As measured, CdSe is found to have a refractive index of 2.45.
As measured, NaAlSi3O8 (at 589 nm, albite, low-temperature, middle principal value) is found to have a refractive index of 1.5326.
As measured, SiO2 (amorphous, at 365 nm) is found to have a refractive index of 1.474.
As measured, Fe4As2O11 (P-1, at 589 nm, angelellite, least principal value) is found to have a refractive index of 2.13.
As measured, (CaSO4)2(H2O) (at 589 nm, hexagonal-R, soluble-anhydrite type, artificial, along c) is found to have a refractive index of 1.586.
CaSiO3 (P21/c, at 589 nm, wollastonite-2M (parawollastonite), natural near-ideal sample, greatest principal value) was studied experimentally, and its refractive index equals 1.631.
As measured, Se (amorphous, at 2000 nm) is found to have a refractive index of 2.45.
As measured, Sm2(SO4)3(H2O)8 (C2/c, at 589 nm, monoclinic, greatest principal value) is found to have a refractive index of 1.5629.
As measured, (NH4)2SO4 (at 589 nm, mascagnite, least principal value, 298 K) is found to have a refractive index of 1.521.
As measured, Mg7Fe2Si4O16F2 (at 589 nm, clinohumite, middle principal value) is found to have a refractive index of 1.673.
CaAl2Si2O8 (at 589 nm, anorthite, average over directions) was studied experimentally, and its refractive index equals 1.585.
As measured, Sr(NO2)2(H2O) (at 589 nm, monoclinic, single value given) is found to have a refractive index of 1.588.
CuCl2(H2O)2 (at 589 nm, least principal value, 298 K) was studied experimentally, and its refractive index equals 1.644.
As measured, BeAlSiO4(OH) (at 589 nm, euclase, least principal value) is found to have a refractive index of 1.654.
Na2Al12O19 (at 589 nm, in the basal plane) was studied experimentally, and its refractive index equals 1.67.
As measured, MgCO3(H2O)3 (at 589 nm, nesquehonite, least principal value) is found to have a refractive index of 1.412.
As measured, BeAl2O4 (at 589 nm, chrysoberyl, approximate, natural gem, greatest principal value) is found to have a refractive index of 1.755.
As measured, Ba3(BO3)2 (at 589 nm, least principal value) is found to have a refractive index of 1.756.
As measured, Na0.326K0.05Ca0.624Al1.624Si2.376O8 (at 589 nm, labradorite, natural sample, formula from mol% Ab-An-Or, greatest principal value) is found to have a refractive index of 1.5712.
As measured, InSb (F-43m, at 365 nm, zincblende) is found to have a refractive index of 3.51.
As measured, Ca2Al2SiO7 (at 589 nm, gehlenite) is found to have a refractive index of 1.669.
KAlSi3O8 (at 589 nm, amazonstone (microcline), least principal value) was studied experimentally, and its refractive index equals 1.52.
K0.905Na0.071Ca0.024Al1.024Si2.976O8 (at 589 nm, orthoclase, middle principal value) was studied experimentally, and its refractive index equals 1.523.
As measured, GaAs (at 10600 nm, LPE film on n-GaAs) is found to have a refractive index of 3.27.
AlO(OH) (Pnma, at 589 nm, diaspore, greatest principal value) was studied experimentally, and its refractive index equals 1.741.
As measured, SiO2 (amorphous, at 589 nm, fused quartz, 99.8% silica) is found to have a refractive index of 1.459.
As measured, Fe(SO4)(OH)(H2O)2 (at 589 nm, butlerite, natural, Arizona, middle principal value) is found to have a refractive index of 1.674.
As measured, CaS2O6(H2O)4 (at 589 nm, rhombohedral, in the basal plane) is found to have a refractive index of 1.5516.
Ca6Al2(SO4)3(OH)12(H2O)24 (at 589 nm, ettringite, in the basal plane) was studied experimentally, and its refractive index equals 1.491.
As measured, Na2Al2Si3O10(H2O)2 (at 589 nm, natrolite, single listed value) is found to have a refractive index of 1.48.
As measured, Cu(UO2)2(PO4)2(H2O)11 (I4/mmm, at 589 nm, torbernite, in the basal plane) is found to have a refractive index of 1.592.
CaNi(CN)4(H2O)5 (at 646 nm, orthorhombic, middle principal value) was studied experimentally, and its refractive index equals 1.612.